{"formula": "Cr (300 K)", "source": "measured", "thermal conductivity [W/(m K)]": 94}
{"formula": "Pr (194 K)", "source": "measured", "thermal conductivity [W/(m K)]": 11}
{"formula": "MgSiO3 (orthorhombic enstatite, along c, 300 K)", "source": "measured", "thermal conductivity [W/(m K)]": 4.3}
{"formula": "KCl (grown from a melt, 83 K)", "source": "measured", "thermal conductivity [W/(m K)]": 40}